Zr0.838Y0.162O1.919 (ceramic, second similar specimen, corrected to zero porosity, 477.6 K) | experimental | thermal conductivity 0.0152 W/(cm K)
BeO (300 K) | experimental | thermal conductivity 3 W/(cm K)
CaSnO3 (specimen density 5.08 g/cm3, 0.57% water absorption, 411 K) | experimental | thermal conductivity 0.0323 W/(cm K)
W (Im-3m, bcc, 83 K) | experimental | thermal conductivity 2.32 W/(cm K)